Experimental results

NH4Fe(SO4)2(H2O)12 (for Fe) | experimental | effective paramagnetic moment 5.8 μB
MnSe (cubic, for Mn) | experimental | effective paramagnetic moment 5.7 μB
Cr7S8 (for Cr, 285 to 445 K) | experimental | effective paramagnetic moment 5.6 μB
VOCl2(NH3)5 (room-temperature moment, for V, 298 K) | experimental | effective paramagnetic moment 1.6 μB